Measured properties

formula & method & thermal conductivity [W/(cm K)] \\
\hline
Fe (high-purity specimen, 1000 K) & experiment & 0.323 \\
CsBr & experiment & 0.01 \\
ZnO (wurtzite) & experiment & 0.6 \\
Cu0.824Zn0.176 (brass, 18% Zn by weight, 273 K) & experiment & 1.255 \\